Measured properties

- SiO2 (amorphous, film, grown in oxygen): refractive index (measured) 1.4